Values from experiment

## KLu(WO4)2 (C2/c, at 1000 nm, monoclinic I2/c, middle principal value)
Experimental results
refractive index: 2.03

## BeAl2O4 (at 589 nm, chrysoberyl, greatest principal value)
Experimental results
refractive index: 1.756

## CuGaS2 (at 10600 nm, along c)
Experimental results
refractive index: 2.4201

## Ag3AsS3 (at 589 nm, proustite, natural mineral, along c)
Experimental results
refractive index: 2.7924